Task: give the experimental result for CaFeSi2O6 (hedenbergite, 298.15 K).
Answer: formation enthalpy -2839.9 kJ/mol

Q: What formation enthalpy has been measured for CrSi (298 K)?
A: -53.3 kJ/mol.

Task: give the experimental result for DyCl3 (Cmcm, γ, PuBr3 type, 298 K).
Answer: formation enthalpy -977 kJ/mol

Task: give the experimental result for FeSiO3 (ferrosilite, 298.15 K).
Answer: formation enthalpy -1194.4 kJ/mol

Task: give the experimental result for NbOCl3 (298 K).
Answer: formation enthalpy -879.5 kJ/mol

Task: give the experimental result for NiBr2 (hexagonal, 298 K).
Answer: formation enthalpy -213.8 kJ/mol

Q: What formation enthalpy has been measured for Rh2O (298 K)?
A: -96 kJ/mol.

Q: What formation enthalpy has been measured for HBO2 (P-43n, cubic, HBO2-I, 298.15 K)?
A: -802.8 kJ/mol.

Task: give the experimental result for LaH2.
Answer: formation enthalpy -190 kJ/mol

Task: give the experimental result for Nb2O5 (orthorhombic, 298 K).
Answer: formation enthalpy -1899.5 kJ/mol

Task: give the experimental result for SbOCl (298 K).
Answer: formation enthalpy -379.9 kJ/mol

Q: What formation enthalpy has been measured for AlNi3 (α′)?
A: -150.8 kJ/mol.

Q: What formation enthalpy has been measured for NiS2 (298 K)?
A: -140 kJ/mol.

Task: give the experimental result for TiO2 (298 K).
Answer: formation enthalpy -912.9 kJ/mol

Q: What formation enthalpy has been measured for KAlSi3O8 (sanidine, 298 K)?
A: -3793 kJ/mol.

Task: give the experimental result for Cd3As2 (298 K).
Answer: formation enthalpy -58.6 kJ/mol

Task: give the experimental result for LuF3.
Answer: formation enthalpy -1680 kJ/mol

Q: What formation enthalpy has been measured for TiN (298 K)?
A: -336.4 kJ/mol.

Task: give the experimental result for SiC (β, 298 K).
Answer: formation enthalpy -66.88 kJ/mol

Q: What formation enthalpy has been measured for As2O3 (octahedral (cubic), 298 K)?
A: -655.2 kJ/mol.

Task: give the experimental result for FeS (α).
Answer: formation enthalpy -95.1 kJ/mol

Task: give the experimental result for Ni(IO3)2(H2O)4.
Answer: formation enthalpy -1681 kJ/mol

Task: give the experimental result for Mn2SiO4 (tephroite, 298 K).
Answer: formation enthalpy -1728 kJ/mol

Task: give the experimental result for NaHSO4(H2O) (298.15 K).
Answer: formation enthalpy -1421.7 kJ/mol

Task: give the experimental result for ScBr3 (R-3, FeCl3 type, 298 K).
Answer: formation enthalpy -743.1 kJ/mol

Task: give the experimental result for PrCl3(H2O)6 (298 K).
Answer: formation enthalpy -2883 kJ/mol

Task: give the experimental result for Mg(OH)2 (298 K).
Answer: formation enthalpy -928.8 kJ/mol

Task: give the experimental result for Al9Co2 (monoclinic).
Answer: formation enthalpy -330 kJ/mol

Q: What formation enthalpy has been measured for MgS (niningerite, 298.15 K)?
A: -345.7 kJ/mol.

Task: give the experimental result for NiSi (298 K).
Answer: formation enthalpy -86.1 kJ/mol

Q: What formation enthalpy has been measured for YbI3?
A: -543.9 kJ/mol.

Task: give the experimental result for LiAlH4.
Answer: formation enthalpy -117.1 kJ/mol